[experimental] ZnO (approximate): refractive index = 2
[experimental] Mg2SiO4 (Pnma, at 589 nm, forsterite, greatest principal value): refractive index = 1.7
[experimental] Si (amorphous, at 826.6 nm, sensitive to preparation and hydrogen content): refractive index = 3.9
[experimental] TlBr0.457I0.543 (at 577 nm, 318 K): refractive index = 2.6
[experimental] Si (at 193 nm, 298 K): refractive index = 0.88
[experimental] K2TaF7 (at 589 nm, least principal value): refractive index = 1.4
[experimental] CoCO3 (at 589 nm, cobaltocalcite, along c): refractive index = 1.6
[experimental] Mg3Si4O10(OH)2 (C2/c, at 589 nm, talc 2M, least principal value): refractive index = 1.5
[experimental] ZnS (at 2000 nm): refractive index = 2.2
[experimental] ZnO (at 450 nm): refractive index = 2.1
[experimental] BeAlSiO4(OH) (euclase, yellow light, middle principal value): refractive index = 1.7
[experimental] PbSb2O6 (at 589 nm, rosiaite, in the basal plane): refractive index = 2.1